- Si ((0/-), activation enthalpy, for NiH3 complex): defect level above the valence band (experimental) 0.46 eV
- GaAs (deep acceptor, Fe3+/Fe2+ transition, Ga site, ground state, for Fe): defect level above the valence band (experimental) 0.49 eV
- ZnSe (F-43m, zinc blende, acceptor, for Cu): defect level above the valence band (experimental) 0.75 eV
- Si (after electron irradiation, for vacancy-oxygen complex V-O3): defect level above the valence band (experimental) 0.4 eV
- Si (for MnB complex): defect level above the valence band (experimental) 0.55 eV
- GaAs (donor, substitutional, for Cr): defect level above the valence band (experimental) 0.4 eV
- Ge (donor, Au0/Au+, substitutional, for Au): defect level above the valence band (experimental) 0.04 eV
- Ge (substitutional, acceptor, 0/-, Poole-Frenkel corrected, for Cr): defect level above the valence band (experimental) 0.048 eV
- Ge (acceptor, substitutional, for Au): defect level above the valence band (experimental) 0.15 eV
- Si (acceptor (-/2-), for Zn): defect level above the valence band (experimental) 0.55 eV
- C (diamond, acceptor, for B): defect level above the valence band (experimental) 0.36 eV
- Ge (acceptor, much higher concentration than other Pt levels, for Pt): defect level above the valence band (experimental) 0.04 eV
- SiC (P63mc, 4H, donor, for V): defect level above the valence band (experimental) 1.4 eV
- Si (donor, substitutional, for Ag): defect level above the valence band (experimental) 0.38 eV
- Ge (p-type, activation energy of resistivity, for Au): defect level above the valence band (experimental) 0.15 eV
- GaAs (deep acceptor, tentative assignment, for Ga vacancy): defect level above the valence band (experimental) 0.28 eV
- GaAs (simple acceptor, ionization energy, for Pb): defect level above the valence band (experimental) 0.12 eV
- GaAs (deep acceptor, for Fe): defect level above the valence band (experimental) 0.58 eV
- Ge (donor, 0/+ transition, substitutional, for Au): defect level above the valence band (experimental) 0.04 eV
- GaAs (acceptor, for Li): defect level above the valence band (experimental) 0.23 eV
- Ge (acceptor, first (lowest) level, substitutional, for Cu): defect level above the valence band (experimental) 0.04 eV
- GaAs (F-43m, acceptor, for Mg): defect level above the valence band (experimental) 0.029 eV
- Si (acceptor, lower of two levels, for Zn): defect level above the valence band (experimental) 0.31 eV
- GaAs (acceptor, low doping, for Zn): defect level above the valence band (experimental) 0.031 eV